[experimental] Tb3Fe28.0Cr1.0H4.2 (C2/m, powder, 298 K): saturation moment per atom = 0.96 μB
[experimental] Y(Co0.83Al0.17)2: saturation moment per atom = 0.053 μB
[experimental] Y3Fe27.4V1.6H2.2 (C2/m, powder, 298 K): saturation moment per atom = 1.4 μB
[experimental] Nd3Co13B2 (295 K): saturation moment per atom = 0.97 μB
[experimental] MnFeCrO4 (Fd-3m, spinel): saturation moment per atom = 0.03 μB
[experimental] Cu2MnAl (printed as average moment per Mn atom): saturation moment per atom = 1 μB
[experimental] CoMnO3 (extrapolated to 0 K and infinite field, 0 K): saturation moment per atom = 0.14 μB
[experimental] Rh0.98Mn1.04Sb0.98 (F-43m, C1b): saturation moment per atom = 1.2 μB
[experimental] SmCo4B (P6/mmm): saturation moment per atom = 0.5 μB
[experimental] LaCo5H4.3 (moment per Co atom): saturation moment per atom = 0.15 μB
[experimental] NdFe10Mo2 (I4/mmm, ThMn12 type, 4.2 K): saturation moment per atom = 1.3 μB
[experimental] Fe3O4 (Fd-3m, inverse spinel): saturation moment per atom = 0.59 μB